Experimental results

Experiments find that Ge20Se80 (amorphous) has an optical gap of 1.67 eV.
Experiments find that Hg0.77Cd0.23Te (film, 4e+18 carriers per cm³, n-type, In-doped, Burstein-Moss shifted, infrared transmission) has an optical gap of 0.38 eV.
Experiment gives Pr2O3 (optical) an optical gap of 3.9 eV.
Experiments find that TiO2 (I41/amd, powder, anatase, co-doped with 1.66 at% Mo and 2.56 at% C, from absorption edge at 417 nm, UV-vis diffuse reflectance) has an optical gap of 2.97 eV.
Experiment gives In2O3 (undoped) an optical gap of 3.75 eV.
Experiment gives SiC (P63mc, 6H, indirect, exciton bandgap (exciton binding energy not added), optical absorption, 4.2 K) an optical gap of 3.02 eV.
Experiments find that InP has an optical gap of 1.42 eV.
Experiments find that Li0.135V2O5 (film, indirect, polycrystalline, 5 nm grains, optical absorption extrapolation) has an optical gap of 2.38 eV.
Experiments find that P3N5 (amorphous, film, approximate value) has an optical gap of 5.1 eV.
Experiments find that Cr2O3 (film, electron-beam evaporated, unheated substrate) has an optical gap of 2.67 eV.
Experiment gives TiO2 (amorphous, film, indirect Tauc fit, sol-gel film as deposited, porous, Tauc plot) an optical gap of 3.74 eV.
Experiment gives CdTe (film, cubic, direct, 220 nm evaporated film, transmittance and reflectance) an optical gap of 1.56 eV.
Experiments find that SrTiO3 (undoped) has an optical gap of 3.2 eV.
Experiment gives Ga0.901Ge0.099N0.910 (film, 5.5e+19 carriers per cm³, wurtzite, direct Tauc plot, n-type, sputtered at 150 W, UV-Vis Tauc plot, 298 K) an optical gap of 2.96 eV.
Experiments find that BS (powder, rhombohedral (r-BS), absorption onset at 400 nm, p-type, UV-vis absorption) has an optical gap of 3.1 eV.
Experiments find that CuInS2 (film, Cu/In ratio 0.99) has an optical gap of 1.53 eV.